For Cu0.8Ni0.2, the band gap is zero. CuY has no band gap: it is a metal.